Q: What Néel temperature has been measured for RbNiCl3?
A: 11.1 K.

Q: What Néel temperature has been measured for GdMn2Ge2 (I4/mmm, ThCr2Si2 type, Mn sublattice, antiferromagnetic above 97 K)?
A: 365 K.

Task: give the experimental result for FeOOH (lepidocrocite, approximate).
Answer: Néel temperature 77 K

Task: give the experimental result for ErNi2B2C (incommensurate spin-density-wave order).
Answer: Néel temperature 6.8 K

Q: What Néel temperature has been measured for Ca2MnO4 (K2NiF4 type)?
A: 114 K.

Q: What Néel temperature has been measured for SmAg2In (Fm-3m, L2_1 (Heusler))?
A: 4.5 K.

Task: give the experimental result for CeAuSb2 (P4/nmm).
Answer: Néel temperature 5.6 K

Task: give the experimental result for CuFeS2 (I-42d).
Answer: Néel temperature 815 K

Task: give the experimental result for CoF2 (quoted for crystal lightly doped with Mn).
Answer: Néel temperature 37.7 K

Task: give the experimental result for Cs2FeF5(H2O) (Cmcm).
Answer: Néel temperature 2.4 K

Task: give the experimental result for Mn3GaC.
Answer: Néel temperature 153 K

Q: What Néel temperature has been measured for Ba2Cu3O4Cl2 (Cu sublattice of the cuprate-like CuO2 planes)?
A: 330 K.

Q: What Néel temperature has been measured for TbFeO3 (perovskite)?
A: 652 K.

Task: give the experimental result for La0.35Ca0.65MnO3 (Pnma, CE-type magnetic structure, charge-ordered below 275 K).
Answer: Néel temperature 160 K

Task: give the experimental result for EuTe (approximate value).
Answer: Néel temperature 10 K

Task: give the experimental result for YbMo6S8 (Chevrel phase).
Answer: Néel temperature 2.6 K